Values from experiment

Ca2VO4Cl (spodiosite type, orthorhombic, directly measured density) was studied experimentally, and its density equals 3.06 g/cm³.
AsS (P21/c, pararealgar, from X-ray cell) was studied experimentally, and its density equals 3.5 g/cm³.
Os (printed as specific gravity) was studied experimentally, and its density equals 22.57 g/cm³.
As measured, Re (298 K) is found to have a density of 21.01 g/cm³.
CsNdGeS4 (orthorhombic, X-ray density) was studied experimentally, and its density equals 4.039 g/cm³.
As measured, BaMgAl10O17 (powder, Eu-doped phosphor, true density) is found to have a density of 3.8 g/cm³.
As measured, CoCl2 (given as specific gravity) is found to have a density of 3.348 g/cm³.
As measured, RbCl is found to have a density of 2.8 g/cm³.